Task: give the experimental result for UO2 (298 K).
Answer: heat capacity 63.7 J/(mol K)

Task: give the experimental result for LiF (283 K).
Answer: heat capacity 40.4 J/(mol K)